Values from experiment

KTaO3 | measured | band gap 3.3 eV
PbO (P4/nmm, litharge (α, tetragonal)) | measured | band gap 1.9 eV
GaSb (F-43m, zincblende, conduction minimum Γ1, 0 K) | measured | band gap 0.8 eV
Rb3Sb (cubic, p-type photocathode) | measured | band gap 1.0 eV
C (Fd-3m, diamond, boron-doped, p-type, approximate) | measured | band gap 5.5 eV
CaF2 (Eu-doped scintillator) | measured | band gap 12.2 eV
Ba8Sn4S15 (orthorhombic) | measured | band gap 2.3 eV
ZnS (300 K) | measured | band gap 3.8 eV
AgGaO2 (α) | measured | band gap 2.4 eV
SnO2 (n-type) | measured | band gap 3.6 eV
LaCuOTe (P4/nmm, bulk, 298 K) | measured | band gap 2.3 eV
NaTaO3 (powder, NiO-loaded photocatalyst) | measured | band gap 4.0 eV
CuGaS2 (I-42d, direct, A transition, E parallel c, wavelength derivative reflectivity, 77 K) | measured | band gap 2.5 eV
V2O5 (semiconducting state) | measured | band gap 2.2 eV
CuInSe2 (I-42d, chalcopyrite, direct, undoped) | measured | band gap 1.0 eV
InP (low temperature) | measured | band gap 1.4 eV
KTaO3 (Pm-3m, cubic perovskite, first of two analyses of same data, Faraday effect, 77 K) | measured | band gap 3.8 eV
InAs (F-43m, zincblende, direct, thermal gap, 300 K) | measured | band gap 0.3 eV
Ga0.28In0.72As0.6P0.4 (298 K) | measured | band gap 0.9 eV
LiNbO3 (congruent crystal (CLN), Li-deficient) | measured | band gap 3.7 eV
Cd0.07Zn0.93O (film, epitaxial PLD film) | measured | band gap 3.0 eV
(HfO2)0.408(Al2O3)0.592 (film, XPS) | measured | band gap 6.5 eV
Al0.48In0.52As (direct (Γ), 300 K) | measured | band gap 1.4 eV
ZnS (cubic, 298 K) | measured | band gap 3.5 eV